{"formula": "GdH2 (Fm-3m, fluorite)", "source": "measured", "density [g/cm³]": 7.08}
{"formula": "Au (approximate specific gravity of mineral)", "source": "measured", "density [g/cm³]": 19.3}
{"formula": "Ge (fc cubic, 293 K)", "source": "measured", "density [g/cm³]": 5.32}
{"formula": "Na0.44Ca0.56Al1.56Si2.44O8 (plagioclase, twinned natural crystal, treated as monoclinic)", "source": "measured", "density [g/cm³]": 2.69}
{"formula": "Fe3Al2(SiO4)3 (Ia-3d, almandine)", "source": "measured", "density [g/cm³]": 4.313}
{"formula": "Mg2Al4Si5O18 (cordierite)", "source": "measured", "density [g/cm³]": 2.499}
{"formula": "Li2B2(O2)2(OH)4 (P21/c)", "source": "measured", "density [g/cm³]": 1.97}
{"formula": "KAlSi3O8 (liebermannite)", "source": "measured", "density [g/cm³]": 3.9}
{"formula": "Ni2Si (orthorhombic, calculated from X-ray lattice constants)", "source": "measured", "density [g/cm³]": 7.51}
{"formula": "Pb5Sb8S17 (plagionite, natural mineral, specific gravity)", "source": "measured", "density [g/cm³]": 5.5}
{"formula": "Ce (288 to 293 K)", "source": "measured", "density [g/cm³]": 6.8}
{"formula": "Ca4P2O9 (ceramic, described as dense)", "source": "measured", "density [g/cm³]": 3.1}
{"formula": "Ag0.9683Sn0.0317 (298 K)", "source": "measured", "density [g/cm³]": 10.434}
{"formula": "Pb3(CO3)2(OH)2 (powder, pigment, given as specific gravity)", "source": "measured", "density [g/cm³]": 6.7}
{"formula": "Ca5(AsO4)3OH (P63/m, apatite, X-ray density)", "source": "measured", "density [g/cm³]": 3.681}
{"formula": "Zn (solid at the melting point)", "source": "measured", "density [g/cm³]": 6.9}